Experiments find that Na2ZrCl6 (298 K) has a density of 2.4 g/cm³.
Experiments find that FeBr3 has a density of 4.5 g/cm³.
Experiment gives VO (cubic, 298 K) a density of 5.5 g/cm³.
Experiments find that ZrB2 (theoretical (fully dense)) has a density of 6.1 g/cm³.
Experiments find that OsSi2 (Cmce, orthorhombic, β-FeSi2 type) has a density of 9.7 g/cm³.
Experiment gives NaCl (halite, specific gravity, rounded) a density of 2.1 g/cm³.
Experiment gives CaAl2Si2O7(OH)2(H2O) (lawsonite, printed as specific gravity) a density of 3.1 g/cm³.
Experiment gives As (grey α, 298 K) a density of 5.8 g/cm³.
Experiments find that Cu2Se (P2221, orthorhombic, phase coexisting with AgCuSe in Ag0.4Cu1.6Se crystal, 473 K) has a density of 6.8 g/cm³.
Experiments find that Dy2O3 (bcc) has a density of 8.2 g/cm³.
Experiment gives Na3PO4(H2O)12 (288 to 298 K) a density of 1.6 g/cm³.
Experiments find that TiH2 (298 K) has a density of 3.8 g/cm³.